Measured properties

According to lab measurements, Pd30Zr70 (amorphous) has a superconducting temperature of 2.63 K.
In the laboratory, TlBa2Ca2Cu3O9 shows a superconducting temperature of 105 K.